Measured properties

Q: What refractive index has been measured for P2O5 (at 589 nm, S form, along c)?
A: 1.624.

Task: give the experimental result for HgI2 (P42/nmc, red tetragonal, along c).
Answer: refractive index 2.455